Experimental results

- NiFe2O4 (Fd-3m, spinel, bulk): saturation magnetisation (lab-measured) 0.34 T
- Li0.5Fe2.5O4 (polycrystal, inverse spinel, 298 K): saturation magnetisation (lab-measured) 0.39 T
- Fe: saturation magnetisation (lab-measured) 2.17 T
- Fe0.65Co0.35 (35% Co): saturation magnetisation (lab-measured) 2.42 T